- Au0.8294Pd0.1706 (273 K): resistivity (experimental) 8.01 μΩ cm
- Mo (polycrystal, 78.2 K): resistivity (experimental) 0.7 μΩ cm
- WSi2 (film, approximate, interconnection film): resistivity (experimental) 30 μΩ cm
- Cu (given as conductivity, nominally pure, 298 K): resistivity (experimental) 1.72 μΩ cm
- NiTi: resistivity (experimental) 100 μΩ cm
- Sb (current 7 deg from trigonal axis, approximate absolute value, along c, 348 K): resistivity (experimental) 42.47 μΩ cm
- Hf (350 K): resistivity (experimental) 40.97 μΩ cm
- Ni95Co5: resistivity (experimental) 10 μΩ cm
- Zn (P63/mmc, hcp, along a, 293 K): resistivity (experimental) 5.83 μΩ cm
- Sc (hexagonal, 300 K): resistivity (experimental) 55.2 μΩ cm
- Cu (printed as conductivity, 300 K): resistivity (experimental) 1.7 μΩ cm
- Nb (bcc, 273 K): resistivity (experimental) 12.5 μΩ cm
- Au (298 K): resistivity (experimental) 2.44 μΩ cm
- Mg (293 K): resistivity (experimental) 4.84 μΩ cm
- Pd0.903Cr0.097: resistivity (experimental) 41 μΩ cm
- Bi (ideal, residual resistivity subtracted, 150 K): resistivity (experimental) 55 μΩ cm
- Pt (average value for heating conductor, 373 K): resistivity (experimental) 13.7 μΩ cm
- Ca (Fm-3m, fcc, 273 K): resistivity (experimental) 3.16 μΩ cm
- K (293 K): resistivity (experimental) 6.99 μΩ cm
- Os (P63/mmc, hcp, 293 K): resistivity (experimental) 8.12 μΩ cm
- Al (fcc, 373 K): resistivity (experimental) 3.5 μΩ cm
- Ag (99.98% pure, 293 K): resistivity (experimental) 1.63 μΩ cm
- CeSi2 (293 K): resistivity (experimental) 183 μΩ cm
- Pt0.823Ru0.177 (composition converted from wt% Ru): resistivity (experimental) 43 μΩ cm
- Eu (bcc, 298 K): resistivity (experimental) 91 μΩ cm
- Hg (solid, along c, 100 K): resistivity (experimental) 6.48 μΩ cm
- Nb (Im-3m, bcc): resistivity (experimental) 15.24 μΩ cm
- V (273 K): resistivity (experimental) 18.3 μΩ cm
- Pt0.899Ir0.101 (nominal 10 wt% Ir, 273 K): resistivity (experimental) 24.8 μΩ cm
- W0.75Re0.25 (25 wt% Re, 2273 K): resistivity (experimental) 82 μΩ cm
- W (1773 K): resistivity (experimental) 48 μΩ cm
- TiB2 (P6/mmm, AlB2 type, 1273 K): resistivity (experimental) 60 μΩ cm